Measurements on Nb4AlC3 yield a linear thermal expansion coefficient of 7.2 10⁻⁶/K.

Measurements on Fe (200 K) yield a linear thermal expansion coefficient of 10 10⁻⁶/K.

By experiment, one obtains for Al2O3 (ceramic, hot-pressed, 273 to 1273 K) a linear thermal expansion coefficient of 9 10⁻⁶/K.

By experiment, one obtains for Er (293 K) a linear thermal expansion coefficient of 9.5 10⁻⁶/K.

By experiment, one obtains for Pb (10 K) a linear thermal expansion coefficient of 2.9 10⁻⁶/K.

Measurements on SiC (F-43m, 3C, 773 K) yield a linear thermal expansion coefficient of 4.6 10⁻⁶/K.

Measurements on Ti (293 K) yield a linear thermal expansion coefficient of 8.6 10⁻⁶/K.

Measurements on Ta (Im-3m, bcc, 298 K) yield a linear thermal expansion coefficient of 6.3 10⁻⁶/K.